Forbidden gap
- LiMo6S8: 0 eV
- ZrS2: 1.68 eV